composition, source, refractive index
"Al2SiO5 (kyanite, approximate average index)", measured, 1.72
"LiAlSi4O10 (at 589 nm, petalite, greatest principal value)", measured, 1.519
"KH2PO4 (at 633 nm, in the basal plane)", measured, 1.5074
"CdTe (film, at 2000 nm)", measured, 2.7
CsBr (at 589 nm), measured, 1.69
"H2O (at 589 nm, ice, in the basal plane)", measured, 1.306
"Mn3O4 (at 671 nm, middle principal value)", measured, 2.45
"Cu0.735Ni0.265 (at 589.3 nm, composition converted from 25 vol% Ni)", measured, 1.61